Measured properties

composition & method & melting point [°C] \\
\hline
TiCo (Pm-3m, CsCl type, congruent) & experiment & 1325 \\
TiC0.98 & experiment & 3067 \\
K3Y(SO4)3 (incongruent) & experiment & 930 \\
KNH2 & experiment & 338 \\
Na2SO4(H2O)10 (mirabilite, liquefies) & experiment & 33 \\
LiNbO3 (congruent) & experiment & 1253 \\
MgSiO3 (incongruent) & experiment & 1557 \\
CsCl & experiment & 646 \\
W0.742Re0.258 & experiment & 3120 \\
Pb0.82Bi0.36S1.36 (phase II, incongruent) & experiment & 829 \\
Ar (solid, triple point, 69 kPa) & experiment & -189.36 \\
CdCr2S4 (Fd-3m, spinel) & experiment & 1105 \\
Eu2O3 & experiment & 2395 \\
Be3Al2Si6O18 (beryl, incongruent) & experiment & 1450 \\
Cu (annealed) & experiment & 1083 \\
NbAl3 & experiment & 1680 \\